Tellurium (Te) is known to have a bandgap of 0.33 eV. Dithallium tritelluride has a 0.7 eV bandgap.